Reported measurements

## HfB2 (ceramic, hot hardness series, 1173 K)
Measured results
hardness: 6 GPa

## Ti0.34Al0.66N (film, PVD coating on cemented carbide, as-deposited, coating-only value)
Measured results
hardness: 30 GPa

## MnO (indentation)
Measured results
hardness: 1.9 GPa

## TiB2 (ceramic, hot hardness series, 296 K)
Measured results
hardness: 28 GPa